Laboratory data

NbS2 | lab-measured | Debye temperature 265 K
Re | lab-measured | Debye temperature 430 K
LaH2.03 (calorimetric) | lab-measured | Debye temperature 243 K
Kr (fcc, 30 K) | lab-measured | Debye temperature 60 K
Nb0.5V0.5 (calorimetric) | lab-measured | Debye temperature 305 K
Ag (elastic) | lab-measured | Debye temperature 226 K
Dy (low-temperature limit (0 K)) | lab-measured | Debye temperature 183 K
Na (Im-3m, bcc, resistivity corrected to constant density, from data between one third of the Debye temperature and the Debye temperature, resistivity) | lab-measured | Debye temperature 195 K
AgGaS2 (I-42d, T → 0 K) | lab-measured | Debye temperature 255 K
KBr (calorimetric) | lab-measured | Debye temperature 172 K
Cu (value at 0 K, elastic) | lab-measured | Debye temperature 345 K
Fe0.14Al0.86 (amorphous, film, Fe-projected, from Lamb-Mössbauer f-factor at room temperature, 298 K) | lab-measured | Debye temperature 359 K
Ag (fcc) | lab-measured | Debye temperature 223 K
In (effective value at T near half the Debye temperature, calorimetric) | lab-measured | Debye temperature 140 K
Cu3AsSe4 (sphalerite type) | lab-measured | Debye temperature 169 K
NbO2 (tetragonal, Hill average of measured single-crystal constants, elastic, 296 K) | lab-measured | Debye temperature 595 K
Sr | lab-measured | Debye temperature 147 K
Fe80Co10Zr10 (amorphous, calorimetric) | lab-measured | Debye temperature 309 K
Zn2SiO4 (R-3, willemite, effective value from room-temperature heat capacity, calorimetric, 298 K) | lab-measured | Debye temperature 815 K
Hg (solid, calorimetric) | lab-measured | Debye temperature 70 K
Mg (P63/mmc, hcp, calorimetric, 298 K) | lab-measured | Debye temperature 330 K
As2O5 (from specific heat at T near half the Debye temperature, calorimetric) | lab-measured | Debye temperature 240 K
Zn (P63/mmc, hcp, calorimetric) | lab-measured | Debye temperature 240 K
Mg (low temperature limit) | lab-measured | Debye temperature 400 K
Be (fit where heat capacity is half the Dulong-Petit value, calorimetric) | lab-measured | Debye temperature 1000 K
C (Fd-3m, diamond, 298 K) | lab-measured | Debye temperature 1870 K
H2O (ice Ih) | lab-measured | Debye temperature 218 K
InN (fit over narrow temperature range, calorimetric) | lab-measured | Debye temperature 660 K
V (Debye fit to heat capacity where Cv is about half the Dulong-Petit value, calorimetric) | lab-measured | Debye temperature 390 K
V (purity > 99.99%, calorimetric) | lab-measured | Debye temperature 382 K
LiF (0 K) | lab-measured | Debye temperature 734 K
BaF2 (approximate high-temperature limit, calorimetric) | lab-measured | Debye temperature 360 K